When GaInP2 (film, split-off to uppermost valence band, CuPt-B order parameter 0.45, 298 K) is measured, the spin-orbit splitting of the valence band is 105 meV. Researchers measured ZnS (cubic, 293 K) and found that its spin-orbit splitting of the valence band is 64 meV. When GaN is measured, the spin-orbit splitting of the valence band is 17 meV. Researchers measured CuAlSe2 and found that its spin-orbit splitting of the valence band is 180 meV. When CuGaSe2 is measured, the spin-orbit splitting of the valence band is 232 meV. Researchers measured Si (from boron acceptor ionisation energies to the p1/2 and p3/2 bands) and found that its spin-orbit splitting of the valence band is 42.62 meV. Researchers measured Cu2ZnSiSe4 (Pmn21, wurtz-stannite, from valence band splittings by quasi-cubic model) and found that its spin-orbit splitting of the valence band is 108 meV. When AlN (P63mc, film, wurtzite, c-plane films, interpolated to zero strain) is measured, the spin-orbit splitting of the valence band is 16 meV. When Si is measured, the spin-orbit splitting of the valence band is 43 meV.